| Crystal | Bandgap (eV) |
|---|---|
| VRu | 0 |
| Cu2V2O7 | 2.2 |